Values from experiment

formula & method & piezoelectric coefficient d22 [pC/N] \\
\hline
LiNbO3 & experiment & 20.7 \\
LiNbO3 & experiment & 21 \\
LiTaO3 (trigonal (3m)) & experiment & 9 \\
LiNbO3 (point group 3m) & experiment & 21 \\
LiNbO3 (R3c) & experiment & 21 \\
LiNbO3 (corundum, 298 K) & experiment & 21 \\
BiB3O6 (α, 298 K) & experiment & 40 \\